Values from experiment

| formula | unit cell, lab-measured |
|---|---|
| SnO (P4/nmm, litharge type (B10)) | c = 4.833 Å |
| SrMoO3 (Pm-3m, cubic perovskite) | a = 3.976 Å |
| Al0.9991Ti0.0009 (Fm-3m, fcc) | a = 4.049 Å |
| Nb3O7Cl (orthorhombic) | a = 10.88 Å, b = 15.53 Å, c = 3.84 Å |
| Al2O3 (face-centred cubic) | a = 7.924 Å |
| NiS (R3m, B13 millerite) | a = 9.59 Å, c = 3.15 Å |
| Hg3Se2F2 (cubic) | a = 8.387 Å |
| Al75Cu10Ni15 (decagonal quasicrystal, rounded period along tenfold axis, along c) | c = 4 Å |
| SnCl4(H2O)5 (monoclinic) | a = 12.293 Å, b = 10.034 Å, c = 8.703 Å |
| Pb2(UO2)3O2(PO4)2(H2O)5 (dumontite) | a = 8.118 Å, b = 16.819 Å, c = 6.983 Å |
| RbClO4 (H0_5 type (cubic), 583 K) | a = 7.7 Å |
| Zn(ClO4)2(H2O)6 (P6/mmm) | a = 15.62 Å, c = 5.22 Å |